[experimental] Mg5(SiO4)2F2 (chondrodite, synthetic, a-unique setting, alpha = 109.2 deg): unit cell = a = 4.75 Å, b = 10.27 Å, c = 7.8 Å
[experimental] ZnHg3Se3Br2 (hexagonal): unit cell = a = 7.383 Å, c = 10.924 Å
[experimental] ScFeZn6O9 (P63/mmc, (1,6)-type): unit cell = a = 3.264 Å
[experimental] MnTiF6 (R-3c, VF3 type): unit cell = a = 5.42 Å, c = 13.7 Å